Table 9. Bandgap of some solids
Material	$E_g$ (eV)
GaAs0.2Sb0.8	0.68
RuAsS	1.2